Reported measurements

## Tl2CdNi(NO2)6 (J2_1 or related type)
Measured results
unit cell: a = 10.39 Å

## Ce2O3 (hexagonal, precipitate in Ti alloy)
Measured results
unit cell: a = 3.889 Å, c = 6.054 Å

## Rh (fcc, 293 K)
Measured results
unit cell: a = 3.796 Å

## Mg4Fe(OH)10Cl(H2O)3 (iowaite)
Measured results
unit cell: a = 3.119 Å

## KYbSiS4 (monoclinic)
Measured results
unit cell: c = 8.57 Å

## MnSc2S4 (Fd-3m, spinel)
Measured results
unit cell: a = 10.613 Å

## LiZrSe2
Measured results
unit cell: a = 3.734 Å, c = 6.648 Å

## Co3V2O8 (orthorhombic)
Measured results
unit cell: a = 8.31 Å, b = 6.03 Å, c = 11.48 Å

## HoCo4B4 (P42/nmc, 298 K)
Measured results
unit cell: a = 5.02 Å, c = 7.003 Å

## YbBi4Te7 (cubic)
Measured results
unit cell: a = 10.64 Å

## Au2Bi (Fd-3m, maldonite (Cu2Mg type), 298 K)
Measured results
unit cell: a = 7.958 Å

## TiAl (tetragonal)
Measured results
unit cell: a = 3.986 Å, c = 4.085 Å

## Cu1.9Se (Fd-3m, cubic)
Measured results
unit cell: a = 5.74 Å

## Cu2SiS3 (orthorhombic, high-temperature modification)
Measured results
unit cell: b = 12.04 Å

## Fe4Be3(SiO4)3S (danalite)
Measured results
unit cell: a = 8.203 Å

## Sc1.99Gd0.01Mo3O12 (powder, orthorhombic Sc2Mo3O12 type)
Measured results
unit cell: a = 13.252 Å, b = 9.549 Å, c = 9.642 Å

## Al2HgS4 (I-42m)
Measured results
unit cell: a = 5.506 Å, c = 10.192 Å

## FeNi (P4/mmm, tetrataenite, from meteorite, about 50% Ni)
Measured results
unit cell: a = 3.568 Å, c = 3.59 Å

## C (P63/mmc, graphite, 298 K)
Measured results
unit cell: a = 2.461 Å, c = 6.709 Å

## N2 (P63/mmc, β, 43 K)
Measured results
unit cell: a = 4.046 Å, c = 6.629 Å

## Ni20Ti3B6 (Fm-3m, Cr23C6 type (tau))
Measured results
unit cell: a = 10.577 Å

## NaAl3(PO4)2(OH)4(H2O)2 (P41212, wardite)
Measured results
unit cell: a = 7.03 Å, c = 19.04 Å

## Fe0.88Ni1.77Te2 (R3m, high-temperature rhombohedral (Fe,Ni)3Te2(h))
Measured results
unit cell: a = 3.956 Å, c = 20.52 Å

## PbBi4Te7 (trigonal)
Measured results
unit cell: a = 4.411 Å

## Ba2CeBiO6 (Fm-3m)
Measured results
unit cell: a = 8.754 Å

## (NH4)2PoCl6 (face-centered cubic)
Measured results
unit cell: a = 10.33 Å

## NaSbS2 (Fm-3m, β, NaCl type, high-temperature modification)
Measured results
unit cell: a = 5.775 Å

## ZnIn2S4 (R3m, hexagonal axes, 12-layer sulfur stacking)
Measured results
unit cell: a = 3.85 Å, c = 37.06 Å

## BN (h-BN)
Measured results
unit cell: a = 2.5 Å, c = 6.66 Å

## Pr9.33(SiO4)6O2 (P63/m, powder, apatite)
Measured results
unit cell: a = 9.607 Å, c = 7.073 Å

## TaB2 (P6/mmm, AlB2 type)
Measured results
unit cell: a = 3.098 Å, c = 3.241 Å

## NaBr (rock-salt)
Measured results
unit cell: a = 5.973 Å